Reported measurements

Task: give the experimental result for Al2O3 (ceramic, microwave frequency, with about 0.2 wt% oxide sintering aid).
Answer: static permittivity 10

Q: What static permittivity has been measured for Pb(Cd0.5W0.5)O3 (ceramic, perovskite, approximate value, 298 K)?
A: 70.

Task: give the experimental result for K0.5Na0.5NbO3 (ceramic, perovskite, hot pressed, 298 K).
Answer: static permittivity 500

Task: give the experimental result for NaCl (at lowest measured infrared frequency).
Answer: static permittivity 5.9